Reported measurements

When YFe2O3.97 is measured, the magnetic order is antiferromagnetic.
When Ce2PtGa12 (P4/nbm) is measured, the magnetic order is antiferromagnetic.
When Bi0.6Sr0.4FeO3 (G-type, slightly canted, weak ferromagnetic moment; nanocrystalline) is measured, the magnetic order is antiferromagnetic.
Researchers measured DyCo2Si2 (I4/mmm, ThCr2Si2 type, zero field, moments along c) and found that its magnetic order is antiferromagnetic.
When DyIr2Si2 is measured, the magnetic order is antiferromagnetic.
When YbPdCu4 (F-43m, AuBe5 type) is measured, the magnetic order is antiferromagnetic.
Researchers measured YFeO3 (polycrystal, orthorhombic perovskite, slightly canted, weak ferromagnetic moment) and found that its magnetic order is antiferromagnetic.
When CoFeNi (Fm-3m, polycrystal, fcc) is measured, the magnetic order is ferromagnetic.